composition	formation enthalpy (experimental) [kJ/mol]
RbI3 (orthorhombic)	-345
CdTe (cubic, 298 K)	-101
Al2SiO5 (Pnnm, andalusite, 298.15 K)	-2590
CuBr2(H2O)4 (298.15 K)	-1320
PtO2 (298 K)	-134
Ca3(PO4)2 (rhomb, 298 K)	-4120
FeO1.15 (298 K)	-306
AlF3 (298 K)	-1500
CaAl2Si2O7(OH)2(H2O) (lawsonite, 298 K)	-4850
HfO2	-1150
SnO2 (298 K)	-579
Cu3(OH)2(CO3)2 (azurite, 298 K)	-1630
BeAl2O4 (Pnma, chrysoberyl, 298 K)	-2300
MgF2 (sellaite, 298.15 K)	-1120
N2O5 (solid, 298 K)	-42
K2Al2Si2O8 (298 K)	-4220